Q: What bulk modulus has been measured for CrVAlC (MAX 211)?
A: 219 GPa.

Task: give the experimental result for CO2 (solid, solid, extrapolated to zero pressure, 298 K).
Answer: bulk modulus 2.93 GPa

Task: give the experimental result for Os (P63/mmc, hcp).
Answer: bulk modulus 373 GPa

Task: give the experimental result for ZnCl2 (distorted CdI2 type, high-pressure form).
Answer: bulk modulus 45 GPa

Task: give the experimental result for Ni (Fm-3m, fcc).
Answer: bulk modulus 179 GPa

Q: What bulk modulus has been measured for CaCO3 (aragonite, 298 K)?
A: 61.4 GPa.

Q: What bulk modulus has been measured for Mg0.96Fe0.04SiO3 (Pnma, bridgmanite, Birch-Murnaghan fit, K0' = 3.99)?
A: 253 GPa.

Task: give the experimental result for Mg2SiO4 (Fd-3m, spinel, adiabatic, Voigt-Reuss-Hill average, 298 K).
Answer: bulk modulus 184 GPa

Q: What bulk modulus has been measured for Pb5(SiO4)(VO4)2 (hexagonal, adiabatic, Hill average from measured single-crystal stiffnesses, 298 K)?
A: 48.4 GPa.

Q: What bulk modulus has been measured for (FeMnCd)0.25In0.17PSe3 (R-3, low-pressure phase)?
A: 27 GPa.

Task: give the experimental result for Tc (P63/mmc, polycrystal, hcp, 78 K).
Answer: bulk modulus 296 GPa

Q: What bulk modulus has been measured for CsI (Pm-3m, CsCl structure)?
A: 11.89 GPa.

Task: give the experimental result for Mo.
Answer: bulk modulus 261.2 GPa

Q: What bulk modulus has been measured for CrF3?
A: 29.2 GPa.

Task: give the experimental result for ZrSiO4 (zircon).
Answer: bulk modulus 227 GPa

Q: What bulk modulus has been measured for Na0.47Ca0.53Al1.53Si2.47O8 (plagioclase)?
A: 71 GPa.

Q: What bulk modulus has been measured for KF (carobbiite)?
A: 29.3 GPa.

Q: What bulk modulus has been measured for SiC (ceramic, sintered, 773 K)?
A: 197 GPa.

Q: What bulk modulus has been measured for SiC (1773 K)?
A: 184 GPa.

Q: What bulk modulus has been measured for NaClO3 (cubic, adiabatic, from single-crystal constants, 298 K)?
A: 25.89 GPa.

Q: What bulk modulus has been measured for Fe3.2Al1.6Si3.2O12 (majorite, isothermal, pressure derivative assumed 4)?
A: 164.6 GPa.

Q: What bulk modulus has been measured for W (body-centered cubic)?
A: 323.2 GPa.

Task: give the experimental result for FeSe2 (Pnnm, marcasite type (ferroselite), second-order Birch-Murnaghan fit to 46 GPa, 298 K).
Answer: bulk modulus 121.6 GPa

Task: give the experimental result for Ti2SC (P63/mmc, powder, 298 K).
Answer: bulk modulus 191 GPa